Measured properties

composition, source, diffusion prefactor D0 [cm²/s]
"CoO (Fm-3m, rock-salt, intrinsic, for O)", experimental, 50
"NaCl (for I, 865 to 1009 K)", experimental, 80
V (for O), experimental, 0.019
"ZnSe (powder, 0.10 atm zinc, for Zn, 993 to 1073 K)", experimental, 1000